Reported measurements

compound	unit cell (experimental)
NiO (cubic, slightly oxygen-rich, Ni-deficient)	a = 4.2 Å
Tl2VF5(H2O) (J1_1 (K2PtCl6 type))	a = 8.47 Å
PbSbBiS4 (orthorhombic)	a = 15.72 Å, b = 11.36 Å, c = 4.41 Å
CaKMg(H2O)16Al5Si13O36 (P-6m2, offretite)	a = 13.307 Å, c = 7.592 Å
Na2BaTi2(Si2O7)2 (batisite)	a = 10.41 Å, b = 13.85 Å, c = 8.06 Å
FeCl3 (298 K)	a = 6.06 Å, c = 17.41 Å
NiSb (P63/mmc, NiAs type)	a = 3.92 Å, c = 5.11 Å
Ba2Mn2TiO(Si2O7)(PO4)(OH) (yoshimuraite)	a = 5.386 Å, b = 6.999 Å, c = 14.748 Å
Bi4Ge3O12 (I-43d, eulytite, 293 K)	a = 10.524 Å
NdRhPb (P-62m, powder, ZrNiAl type)	a = 7.706 Å, c = 3.951 Å
VTaO4 (P42/mnm, rutile type)	a = 4.676 Å, c = 3.043 Å
CuNbO3 (monoclinic perovskite)	a = 3.836 Å, b = 10.432 Å, c = 5.546 Å
Sm(Ti0.5W0.5)O4 (I41/a, scheelite)	a = 5.199 Å, c = 11.256 Å
Fe0.04V0.96H0.53 (bct)	b = 3.1 Å, c = 3.3 Å
Tb2.33Pb0.505Se4 (cubic)	a = 8.767 Å
BaH2 (orthorhombic)	a = 6.792 Å, b = 4.168 Å, c = 7.858 Å
MoO3 (hexagonal, metastable)	a = 10.531 Å, c = 14.876 Å
Zn2(OH)3N3 (III)	a = 6.38 Å, c = 7 Å
PtTe2Br12	a = 8.96 Å, b = 8.22 Å, c = 13.85 Å
Nb4W7O31 (tetragonal)	a = 24.264 Å, c = 3.924 Å
Cu8GeS6 (argyrodite-type, phase II (orthorhombic), 298 K)	a = 7.04 Å, b = 6.97 Å, c = 9.87 Å
V3Ge (cubic)	a = 4.769 Å
SrAl0.5Ta0.5O3 (cubic perovskite)	a = 3.895 Å
CeFe2Ge2 (I4/mmm, CeAl2Ga2 type)	a = 4.07 Å
La1.8Sr0.2CuO4 (K2NiF4 type, tetragonal)	a = 3.78 Å, c = 13.23 Å
LiTa3O8 (lithiowodginite)	a = 9.414 Å, b = 11.526 Å, c = 5.052 Å
ZnAl2O4 (Fd-3m, spinel)	a = 8.086 Å
Bi24Mn2O40 (I23, powder, γ-Bi2O3-like (bcc), oxygen content 40-δ)	a = 10.23 Å
C60 (fcc monomer)	a = 14.17 Å
Nd2Te5 (powder, Nd2Te5 type (oC28))	a = 4.409 Å, b = 44.1 Å, c = 4.409 Å
CuY3SiSe7 (hexagonal)	a = 10.269 Å, c = 5.954 Å
Cu2SiTe3 (cubic or tetragonal)	a = 5.93 Å